When Pb2CO3Cl2 (phosgenite, orange light, in the basal plane) is measured, the refractive index is 2.114.
When Na3Mg(PO4)(CO3) (P21/m, at 589 nm, bradleyite, least principal value) is measured, the refractive index is 1.487.
Researchers measured Zn2SiO4 (at 589 nm, greatest principal value) and found that its refractive index is 1.723.
When As32S34Se34 (amorphous, film, at 1550 nm, light-exposed, 126 nm thick) is measured, the refractive index is 2.48.
Researchers measured Na4P2O6(H2O)10 (at 589 nm, monoclinic, middle principal value) and found that its refractive index is 1.482.
When BaY2F8 (C2/m, Ce-doped laser host) is measured, the refractive index is 1.5.
When ZrSiO4 (I41/amd, at 589 nm, zircon, typical value, natural undamaged (high) zircon, in the basal plane) is measured, the refractive index is 1.925.
When CaBePO4(OH) (at 589 nm, hydroxyl-herderite, colourless to yellow natural crystal, middle principal value) is measured, the refractive index is 1.631.